## Mo2C (hexagonal)
Experimental results
microindentation hardness: 1480 kgf/mm²

## V (polycrystal, iodide-refined, arc remelted)
Experimental results
microindentation hardness: 76 kgf/mm²

## TiN
Experimental results
microindentation hardness: 2160 kgf/mm²

## VB2 (50 g load, 293 K)
Experimental results
microindentation hardness: 2080 kgf/mm²

## WC (polycrystal, hot pressed, C:metal ratio 1.01, 0.5% porosity)
Experimental results
microindentation hardness: 2100 kgf/mm²

## Rh2Be17
Experimental results
microindentation hardness: 1200 kgf/mm²

## MnFe2O4 (jacobsite, natural mineral, mean value)
Experimental results
microindentation hardness: 734 kgf/mm²

## CrSi2 (100 g load, 293 K)
Experimental results
microindentation hardness: 1000 kgf/mm²

## TaC0.94
Experimental results
microindentation hardness: 1600 kgf/mm²

## NbC
Experimental results
microindentation hardness: 1960 kgf/mm²

## Au (20 g load, 30 s dwell, 573 K)
Experimental results
microindentation hardness: 37 kgf/mm²

## U3Si2 (tetragonal)
Experimental results
microindentation hardness: 796 kgf/mm²

## NiSb2 (Pnnm, nisbite, 5 g load)
Experimental results
microindentation hardness: 479 kgf/mm²

## GeSe (polycrystal)
Experimental results
microindentation hardness: 86 kgf/mm²

## HfB2 (approximate value, floating-zone crystal)
Experimental results
microindentation hardness: 3700 kgf/mm²

## Y2C3 (cubic)
Experimental results
microindentation hardness: 900 kgf/mm²

## Cu2GeSe3 (tetragonal, usually 50 g load)
Experimental results
microindentation hardness: 391 kgf/mm²

## ZrC
Experimental results
microindentation hardness: 2890 kgf/mm²

## Sc (298 K)
Experimental results
microindentation hardness: 50 kgf/mm²

## TiC0.8 (50 g load)
Experimental results
microindentation hardness: 1900 kgf/mm²

## Mo2C (50-200 g load)
Experimental results
microindentation hardness: 1480 kgf/mm²

## Sc (P63/mmc, hcp (α), 298 K)
Experimental results
microindentation hardness: 50 kgf/mm²

## YB6 (cubic)
Experimental results
microindentation hardness: 3260 kgf/mm²

## CaAl12O19
Experimental results
microindentation hardness: 2200 kgf/mm²